Reported measurements

By experiment, one obtains for Ni0.894W0.106 (film, as-electrodeposited, nanocrystalline, 10.6 nm grains) a Vickers hardness of 702 kgf/mm². Measurements on Al2SiO4F2 (topaz, approximate, rounded value) yield a Vickers hardness of 1700 kgf/mm². By experiment, one obtains for C (graphite, approximate) a Vickers hardness of 10 kgf/mm². By experiment, one obtains for TiB2 a Vickers hardness of 2700 kgf/mm². Measurements on Pt (polycrystal, wrought and annealed, 99.9% pure) yield a Vickers hardness of 40 kgf/mm². Measurements on B4C (ceramic, 2.5 kgf load) yield a Vickers hardness of 2800 kgf/mm². Measurements on Cu2O (cuprite) yield a Vickers hardness of 199 kgf/mm². Measurements on WC (some W2C present) yield a Vickers hardness of 2250 kgf/mm². By experiment, one obtains for Ti (polycrystal, commercial purity (JIS grade 2, TP340)) a Vickers hardness of 140 kgf/mm². Measurements on RhSb (Pnma, MnP type) yield a Vickers hardness of 350 kgf/mm². By experiment, one obtains for RbBr (undoped) a Vickers hardness of 8.1 kgf/mm². By experiment, one obtains for Cu12As4S13 (tennantite, natural mineral, 100 g load) a Vickers hardness of 338 kgf/mm². By experiment, one obtains for Mg2Si (0.3 kgf load) a Vickers hardness of 460 kgf/mm². By experiment, one obtains for Fe2O3 (R-3c, hematite, natural mineral, uncorrected) a Vickers hardness of 880 kgf/mm². Measurements on Cu (substrate) yield a Vickers hardness of 75 kgf/mm². By experiment, one obtains for Cu a Vickers hardness of 30 kgf/mm². By experiment, one obtains for Cr2O3 a Vickers hardness of 2940 kgf/mm². By experiment, one obtains for ZnO (zincite, perpendicular to cleavage) a Vickers hardness of 154 kgf/mm². Measurements on TiN yield a Vickers hardness of 1900 kgf/mm². Measurements on V4C3 (298 K) yield a Vickers hardness of 2500 kgf/mm². By experiment, one obtains for Fe78Mo2B20 (amorphous) a Vickers hardness of 1020 kgf/mm². By experiment, one obtains for Pt0.908Ru0.092 (annealed) a Vickers hardness of 135 kgf/mm². Measurements on VC (fcc metal lattice) yield a Vickers hardness of 2010 kgf/mm². By experiment, one obtains for WC (HV1, mean value) a Vickers hardness of 2400 kgf/mm². By experiment, one obtains for Nb2C (P63/mmc, Fe2N type) a Vickers hardness of 2120 kgf/mm². Measurements on Mo0.9669Ir0.0331 (77 K) yield a Vickers hardness of 567 kgf/mm². By experiment, one obtains for Cr0.34Al0.66N (film, HV0.05, 1.3-1.8 um PVD coating on cemented carbide) a Vickers hardness of 3160 kgf/mm². Measurements on CaCO3 (R-3c, calcite, on cleavage surface) yield a Vickers hardness of 136 kgf/mm². By experiment, one obtains for FeAs2 (loellingite, perpendicular to elongation) a Vickers hardness of 486 kgf/mm². By experiment, one obtains for MoSi2 (tetragonal, 300 g load) a Vickers hardness of 1100 kgf/mm². By experiment, one obtains for FeAs2 (löllingite, natural mineral, 100 g load, perpendicular to elongation) a Vickers hardness of 486 kgf/mm². By experiment, one obtains for H2O (polycrystal, ice, glacier ice core, 1814 m depth, vertical section, within grains, 265 K) a Vickers hardness of 5 kgf/mm².